{"formula": "Er5S7 (monoclinic)", "source": "measured", "monoclinic angle β [°]": 105}
{"formula": "Pb8O2Zn(OH)6(S2O3)4 (redmondite, monoclinic)", "source": "measured", "monoclinic angle β [°]": 101}
{"formula": "FeSbS (gudmundite, B21/d setting, 298 K)", "source": "measured", "monoclinic angle β [°]": 90}
{"formula": "Ca3SiO5 (M3, crystal from clinker, Z = 6)", "source": "measured", "monoclinic angle β [°]": 116}
{"formula": "FeAsS (arsenopyrite)", "source": "measured", "monoclinic angle β [°]": 112}
{"formula": "Mn(UO2)2(PO4)2(H2O)8 (lehnerite)", "source": "measured", "monoclinic angle β [°]": 90}
{"formula": "PbWO4 (raspite)", "source": "measured", "monoclinic angle β [°]": 96}
{"formula": "(NH4)2.77Rb0.23Ga2(PO4)3 (monoclinic)", "source": "measured", "monoclinic angle β [°]": 111}
{"formula": "As4S5 (uzonite)", "source": "measured", "monoclinic angle β [°]": 101}
{"formula": "CaFeBP2O7(OH)3 (monoclinic)", "source": "measured", "monoclinic angle β [°]": 117}
{"formula": "Li4Hf(S2O7)4", "source": "measured", "monoclinic angle β [°]": 108}
{"formula": "NH4Eu(SO4)2(H2O)4", "source": "measured", "monoclinic angle β [°]": 97}
{"formula": "Fe3(PO4)2(H2O)8 (vivianite)", "source": "measured", "monoclinic angle β [°]": 104}
{"formula": "ThSiO4 (β, monazite type (huttonite), synthetic, from α-ThSiO4 at 1400 C)", "source": "measured", "monoclinic angle β [°]": 105}
{"formula": "Nd4Si2O7N2", "source": "measured", "monoclinic angle β [°]": 111}
{"formula": "Cs(B2P2O8(OH)) (monoclinic)", "source": "measured", "monoclinic angle β [°]": 98}